Researchers measured P2O3 (monoclinic) and found that its density is 2.135 g/cm³. Researchers measured GdB2 (AlB2 type, calculated from lattice constants) and found that its density is 7.96 g/cm³. Researchers measured La (P63/mmc, hcp, 298 K) and found that its density is 6.1453 g/cm³. When Pu0.934Ga0.066 (δ, 853 K) is measured, the density is 15.441 g/cm³.